{"formula": "LuFeO3 (orthorhombic, canted)", "source": "experimental", "magnetic order": "antiferromagnetic"}
{"formula": "CoFe2O4 (cubic ferrite)", "source": "experimental", "magnetic order": "ferrimagnetic"}
{"formula": "CoCl2 (metamagnetic)", "source": "experimental", "magnetic order": "antiferromagnetic"}
{"formula": "La1.475Nd0.4Sr0.125CuO4 (low-temperature tetragonal (LTT), spin/charge stripe order, non-superconducting)", "source": "experimental", "magnetic order": "antiferromagnetic"}
{"formula": "Ni55Fe20Al25 (polycrystal, tetragonal martensite)", "source": "experimental", "magnetic order": "ferromagnetic"}
{"formula": "YBa2(Cu0.91Fe0.09)3O6.1 (Cu and Fe in the Cu(2) planes; quenched sample)", "source": "experimental", "magnetic order": "antiferromagnetic"}
{"formula": "Co2CrAl (Fm-3m, L2_1)", "source": "experimental", "magnetic order": "ferromagnetic"}
{"formula": "BiFeO3 (R3c, rhombohedrally distorted perovskite, G-type with incommensurate cycloidal modulation, wavelength about 62 nm)", "source": "experimental", "magnetic order": "antiferromagnetic"}
{"formula": "Dy5Ge2Si2 (Pnma, polycrystal, orthorhombic)", "source": "experimental", "magnetic order": "antiferromagnetic"}
{"formula": "La2NiO4 (tetragonal, with weak ferromagnetism, net moment perpendicular to NiO2 plane)", "source": "experimental", "magnetic order": "antiferromagnetic"}
{"formula": "Fe3Si2O5(OH)4 (greenalite, planar, ferromagnetic sheets coupled antiferromagnetically)", "source": "experimental", "magnetic order": "antiferromagnetic"}
{"formula": "Mn0.8Ti0.8Fe0.4O3 (ilmenite)", "source": "experimental", "magnetic order": "ferrimagnetic"}
{"formula": "Lu2Fe17 (P63/mmc, Th2Ni17 type, antiferromagnetic at higher temperature)", "source": "experimental", "magnetic order": "ferromagnetic"}
{"formula": "DyCuNiSi2", "source": "experimental", "magnetic order": "antiferromagnetic"}
{"formula": "NiS (hexagonal, NiAs type, low-temperature phase)", "source": "experimental", "magnetic order": "antiferromagnetic"}
{"formula": "YbRh2Si2 (below 65 mK, zero magnetic field)", "source": "experimental", "magnetic order": "antiferromagnetic"}